As measured, TiO2 (I41/amd, at 527 nm, anatase, along c) is found to have a refractive index of 2.5.

BeAl2O4 (at 589 nm, chrysoberyl, orthorhombic, middle principal value) was studied experimentally, and its refractive index equals 1.7.

Cu(UO2)2(SO4)2(OH)2(H2O)6 (at 589 nm, johannite, synthetic material, greatest principal value) was studied experimentally, and its refractive index equals 1.6.

KMg2B11O19(H2O)9 (at 589 nm, kaliborite, greatest principal value) was studied experimentally, and its refractive index equals 1.5.

As measured, KAl3Si3O10(OH)2 (at 589 nm, muscovite, natural, probable minor ferrophengite admixture, greatest principal value) is found to have a refractive index of 1.6.

As measured, Au (film, at 301 nm) is found to have a refractive index of 1.5.

As measured, CaAl4Si2O10(OH)2 (at 589 nm, margarite, greatest principal value) is found to have a refractive index of 1.6.

As measured, SiC (P63mc, at 589 nm, 6H, along c) is found to have a refractive index of 2.7.

K2SeO4 (at 486 nm, orthorhombic, middle principal value) was studied experimentally, and its refractive index equals 1.5.

As measured, CaTiSiO5 (at 671 nm, titanite, greatest principal value) is found to have a refractive index of 2.

HBO2 (Pnma, at 589 nm, orthorhombic, HBO2-III, middle principal value) was studied experimentally, and its refractive index equals 1.5.

CaCO3 (R-3c, at 2053 nm, calcite, in the basal plane) was studied experimentally, and its refractive index equals 1.6.

NaBr (at 589 nm) was studied experimentally, and its refractive index equals 1.6.

MgF2 (film, at 550 nm, evaporated film, substrate at 300 C, packing density 0.98) was studied experimentally, and its refractive index equals 1.4.

Cr (at 193 nm) was studied experimentally, and its refractive index equals 0.84.

K6Te(MoO4)6(H2O)8 (at 589 nm, greatest principal value) was studied experimentally, and its refractive index equals 1.8.

CuFe2(SO4)4(H2O)6 (at 589 nm, ransomite, least principal value) was studied experimentally, and its refractive index equals 1.6.

As measured, Pb5(AsO4)3Cl (at 589 nm, apatite, in the basal plane) is found to have a refractive index of 2.1.

As measured, (NH4)3AlF6 (at 589 nm) is found to have a refractive index of 1.4.

KNaCaY2Si6O12(OH)10(H2O)4 (at 589 nm, ashcroftine, along c) was studied experimentally, and its refractive index equals 1.5.

C (monolayer, at 550 nm, graphene) was studied experimentally, and its refractive index equals 2.4.

As measured, UO2SO3(H2O)3 (at 589 nm, least principal value) is found to have a refractive index of 1.6.

As measured, (CaO)3(Al2O3)(CaCO3)(H2O)11 (at 589 nm, along c) is found to have a refractive index of 1.5.

KMgCl3(H2O)6 (Pnna, at 589 nm, carnallite, greatest principal value) was studied experimentally, and its refractive index equals 1.5.